Measured properties

FeOF (P42/mnm) by measurement -> magnetic order antiferromagnetic
La0.67Sr0.33MnO3 (polycrystal, metallic) by measurement -> magnetic order ferromagnetic
UPSe (P4/nmm, ZrSiS type) by measurement -> magnetic order ferromagnetic
YNi3 (weak itinerant) by measurement -> magnetic order ferromagnetic
MnCr2S3.9Se0.1 (Fd-3m, spinel) by measurement -> magnetic order ferrimagnetic
UPS (P4/nmm, ZrSiS type) by measurement -> magnetic order ferromagnetic
MnBi (high temperature phase) by measurement -> magnetic order ferromagnetic
LaTiO3 (Pnma, G-type, slightly canted) by measurement -> magnetic order antiferromagnetic
ErSi (Cmcm, CrB type) by measurement -> magnetic order antiferromagnetic
MnTe (atomically ordered) by measurement -> magnetic order antiferromagnetic
FeGeO3 (R-3, ilmenite type) by measurement -> magnetic order antiferromagnetic
MnPSe3 (antiferromagnetic within layers) by measurement -> magnetic order antiferromagnetic
Sr0.875La0.125RuO3 (polycrystal) by measurement -> magnetic order ferromagnetic
Fe7Se8 (3c superstructure, stated above 120 K; spins rotate towards c axis below) by measurement -> magnetic order ferrimagnetic
MnFe0.82Co0.13P0.51Si0.45B0.04 by measurement -> magnetic order ferromagnetic
FeO (type II) by measurement -> magnetic order antiferromagnetic
CeMn2Ge2 (I4/mmm, powder, ThCr2Si2 type) by measurement -> magnetic order ferromagnetic
BiFeO3 (canted spins, complex magnetic structure) by measurement -> magnetic order antiferromagnetic
Gd33Fe67 (amorphous) by measurement -> magnetic order ferrimagnetic
TmFeO3 (perovskite) by measurement -> magnetic order antiferromagnetic
Eu0.8Y0.2MnO3 (powder, AFM-3 ground state, incommensurate spin modulation) by measurement -> magnetic order antiferromagnetic
FeBe5 (cubic, at liquid air temperatures) by measurement -> magnetic order ferromagnetic
Fe80P12.5C7.5 (amorphous) by measurement -> magnetic order ferromagnetic
Nd (α) by measurement -> magnetic order antiferromagnetic